Laboratory data

## ThC2 (cubic, 1773 K)
Experimental results
unit cell: a = 5.808 Å

## BaTiO3 (average lattice constant, 298 K)
Experimental results
unit cell: a = 4.004 Å